Table 4. Bandgap of some solids
Material	Eg (eV)
ReSi1.75	0.15
Ba8Si46	0